Laboratory data

According to lab measurements, La1.85Ba0.15CuO4 has a superconducting temperature of 30 K.
In the laboratory, MoC (Fm-3m, NaCl type, metastable, splat-cooled) shows a superconducting temperature of 14.3 K.